When CaSn(OH)6 (R-3, burtite, X-ray density) is measured, the density is 3.2 g/cm³.
When H2O (P63/mmc, ice Ih, 263.15 K) is measured, the density is 0.92 g/cm³.
When CaF2 (fluorite, 298 K) is measured, the density is 3.2 g/cm³.
When Y3Al5O12 (ceramic, 298 K) is measured, the density is 4.5 g/cm³.
When Zr2AlC (P63/mmc, theoretical density from lattice parameters) is measured, the density is 5.3 g/cm³.
When Ca5(PO4)3Cl (chlorapatite, CaCl2-deficient (17.3% Cl deficiency), melt-grown, 299.85 K) is measured, the density is 3.1 g/cm³.
Researchers measured In (4.2 K) and found that its density is 7.3 g/cm³.
When B4Si (hexagonal, theoretical density) is measured, the density is 2.5 g/cm³.
Researchers measured Mg2B6O11(H2O)15 (inderite) and found that its density is 1.8 g/cm³.
Researchers measured K2SiF6 (Fm-3m, hieratite, observed) and found that its density is 2.7 g/cm³.
When Fe3C (cementite) is measured, the density is 7.7 g/cm³.
Researchers measured Al(PO3)3 (monoclinic, X-ray density) and found that its density is 3 g/cm³.
Researchers measured B4C (ceramic, hot pressed, 298 K) and found that its density is 2.5 g/cm³.
When PbS (galena, approximate, natural mineral) is measured, the density is 7.5 g/cm³.
When Cu(NH3)6Cl2 (298 K) is measured, the density is 1.5 g/cm³.
When Te (rounded value, 298 K) is measured, the density is 6.2 g/cm³.
Researchers measured Pd (Fm-3m, fcc (A1)) and found that its density is 12 g/cm³.
Researchers measured Pt0.552Rh0.448 and found that its density is 18 g/cm³.
When Pb5Sb4S11 (P21/c, boulangerite, natural mineral) is measured, the density is 6.2 g/cm³.
Researchers measured NbTe2 and found that its density is 7.6 g/cm³.
When AgCN (hexagonal) is measured, the density is 4 g/cm³.
Researchers measured Hg3I2S2 (powder) and found that its density is 6.8 g/cm³.
When H2O (ice Ic (cubic)) is measured, the density is 0.92 g/cm³.
When Mg3Sb2 (hexagonal, 298 K) is measured, the density is 4 g/cm³.
When CaAl2O4(H2O)10 (printed as relative density) is measured, the density is 1.7 g/cm³.
Researchers measured Sb2O3 (valentinite, 298 K) and found that its density is 5.8 g/cm³.
Researchers measured PbCl2 (cotunnite) and found that its density is 5.9 g/cm³.
When Ca3Cr2(SiO4)3 (Ia-3d, uvarovite, natural gem) is measured, the density is 3.8 g/cm³.
Researchers measured KCl and found that its density is 1.9 g/cm³.
Researchers measured Nb3Si (P42/n, Ti3P type) and found that its density is 7.5 g/cm³.
Researchers measured MnO(OH) (manganite, specific gravity of mineral) and found that its density is 4.4 g/cm³.
Researchers measured CrB41 and found that its density is 2.6 g/cm³.